What is the band gap of UIr2? It has none, as it is a metal.

CeIr3 has no band gap: it is a metal.

For CeIrGe3, the band gap is zero.

B2Ir3La is a metallic conductor, and has no band gap.